Experimental results

Sb2O3 (amorphous, relative to SnO2 source, for Sb, 78 K) | measured | isomer shift -11 mm/s
CsFeF4 (α, relative to iron metal at room temperature, for Fe, 4.2 K) | measured | isomer shift 0.55 mm/s
Fe7Si8O22(OH)2 (grunerite, relative to Fe foil, Fe2+ at M(1),M(2),M(3), for Fe, 77 K) | measured | isomer shift 1.3 mm/s
C (polycrystal, diamond, vs alpha-Fe; dilute implanted 57Fe, substitutional site, CVD diamond, for Fe, 298 K) | measured | isomer shift -0.9 mm/s
Fe2O3 (R-3c, hematite, vs α-Fe, for Fe, 298 K) | measured | isomer shift 0.38 mm/s
FeO (against metallic Fe, for Fe, 298 K) | measured | isomer shift 0.93 mm/s
SnBr4 (relative to grey Sn, for Sn) | measured | isomer shift -1 mm/s